Measured properties

Q: What ordered moment has been measured for LuNiO3 (P21/c, monoclinic P21/n, larger-moment Ni site, charge-ordered, for Ni)?
A: 1.4 μB.

Task: give the experimental result for ErFeO3 (orthorhombic perovskite, for Er).
Answer: ordered moment 5.8 μB

Task: give the experimental result for NiBr2 (R-3m, CdCl2 type, for Ni).
Answer: ordered moment 2 μB

Q: What ordered moment has been measured for Pr2CuO4 (tetragonal, average per Cu, well below Neel temperature, for Cu)?
A: 0.4 μB.

Q: What ordered moment has been measured for Y2Co14B (site 8j2, for Co)?
A: 1.23 μB.

Task: give the experimental result for Ce0.9La0.1Os2Al10 (for Ce, along c).
Answer: ordered moment 0.23 μB

Task: give the experimental result for UOSe (P4/nmm, for U).
Answer: ordered moment 2.21 μB

Task: give the experimental result for Fe3Pt (Pm-3m, Cu3Au type, atomically ordered, for Fe, 4.2 K).
Answer: ordered moment 2.7 μB

Task: give the experimental result for MnBi (powder, form factor extrapolated to H = 0, for Mn, 293 K).
Answer: ordered moment 3.8 μB

Task: give the experimental result for UCu2Ge2 (I4/mmm, ThCr2Si2 type, for U).
Answer: ordered moment 1.6 μB

Q: What ordered moment has been measured for CeRu2Si1.9Ge0.1 (sinusoidally modulated structure, for Ce, along c)?
A: 0.35 μB.

Task: give the experimental result for Mn3Ge (hexagonal, for Mn).
Answer: ordered moment 2 μB

Task: give the experimental result for NdRu2Si2 (amplitude of sine-wave modulation, below 26 K, for Nd).
Answer: ordered moment 3.23 μB

Task: give the experimental result for Tb3Co11B4 (P6/mmm, 1a site, for Tb, 15 K).
Answer: ordered moment 8.5 μB

Q: What ordered moment has been measured for Dy (same in ferromagnetic and helical states, for Dy)?
A: 9.5 μB.

Task: give the experimental result for Cr (bulk antiferromagnetic, approximate, for Cr).
Answer: ordered moment 0.6 μB

Q: What ordered moment has been measured for CrSb (P63/mmc, NiAs type, for Cr)?
A: 3 μB.

Task: give the experimental result for USb (for U).
Answer: ordered moment 2.73 μB

Task: give the experimental result for Ce2Fe14BH3.7 (P42/mnm, 8j1 site, for Fe, 30 K).
Answer: ordered moment 2.05 μB

Q: What ordered moment has been measured for UGa3 (Pm-3m, AuCu3 type, for U)?
A: 0.82 μB.

Task: give the experimental result for MnFe2O4 (Fd-3m, spinel, octahedral B site, for Fe, 300 K).
Answer: ordered moment 3.78 μB

Q: What ordered moment has been measured for MnCrF5 (for Cr, along [001])?
A: 2.5 μB.

Q: What ordered moment has been measured for Fe3P (I-4, Fe3P type, Fe(II) site, for Fe)?
A: 1.84 μB.

Task: give the experimental result for Mn4N (fcc, majority-direction sublattice, for Mn, 0 K).
Answer: ordered moment 3.5 μB

Task: give the experimental result for MnWO4 (for Mn).
Answer: ordered moment 4.42 μB

Q: What ordered moment has been measured for La2CuO4 (powder, sample with Neel temperature 220 K, for Cu, 10 K)?
A: 0.48 μB.

Task: give the experimental result for Ni3Mn (Pm-3m, Cu3Au type, ordered, for Mn, 298 K).
Answer: ordered moment 3.18 μB

Q: What ordered moment has been measured for Ba5Co5FO13 (10H, tetrahedral Co4+ site, for Co)?
A: 2.5 μB.

Q: What ordered moment has been measured for Cr5S6 (P-31c, Cr I site, for Cr, 4.2 K)?
A: 2.98 μB.

Q: What ordered moment has been measured for MnAu2 (CaC2 type, for Mn)?
A: 3 μB.

Task: give the experimental result for CeCu2Si2 (I4/mmm, ThCr2Si2 type, incommensurate spin-density-wave order, for Ce).
Answer: ordered moment 0.1 μB

Task: give the experimental result for LaMnO3 (antiferromagnetic component in the ab plane (Pbnm), for Mn, in the basal plane).
Answer: ordered moment 3.7 μB